Reported measurements

composition & method & longitudinal speed of sound [km/s] \\
\hline
FeO (Fm-3m, polycrystal, rock salt) & experiment & 6.35 \\
Y3Fe5O12 (Ia-3d, garnet, cubic, Hill average of single-crystal constants, 293 K) & experiment & 7.193 \\